Laboratory data

Researchers measured CaMoO4 (tetragonal, 298 K) and found that its elastic constant C16 is 13 GPa.